Measured properties

[experimental] SiO2 (amorphous, film, dry oxide, low-dose implanted B, for B, 1323 to 1473 K): diffusion prefactor D0 = 22 cm²/s
[experimental] Au0.51Cd0.49 (115Cd tracer, for Cd, 713 to 823 K): diffusion prefactor D0 = 1.5 cm²/s
[experimental] Cr (for Fe, 1253 to 1693 K): diffusion prefactor D0 = 0.47 cm²/s
[experimental] Ge (interstitial component, for Cu, 623 to 1023 K): diffusion prefactor D0 = 0.004 cm²/s
[experimental] Zr (α, low-temperature branch, solid solution, for O, 563 to 923 K): diffusion prefactor D0 = 0.0661 cm²/s
[experimental] NdFe11Ti (powder, for N): diffusion prefactor D0 = 0.065 cm²/s
[experimental] Mo (for Cr, 1273 to 1423 K): diffusion prefactor D0 = 1.88 cm²/s
[experimental] Au0.51Cd0.49 (for Au, 713 to 823 K): diffusion prefactor D0 = 0.61 cm²/s
[experimental] Mg (hcp, for Mg, along c, 775 to 906 K): diffusion prefactor D0 = 1.78 cm²/s
[experimental] ZnSe (maximum Se2 pressure, for Se, 1273 to 1423 K): diffusion prefactor D0 = 0.23 cm²/s
[experimental] FeAl (Pm-3m, B2, approximate composition, for Fe): diffusion prefactor D0 = 41 cm²/s
[experimental] Al0.978Mg0.022 (chemical interdiffusion, for Mg, 668 to 808 K): diffusion prefactor D0 = 13.8 cm²/s